Measured properties

## Ag (298 K)
Experimental results
elastic constant C11: 120 GPa

## ZrO2 (cubic)
Experimental results
elastic constant C11: 410 GPa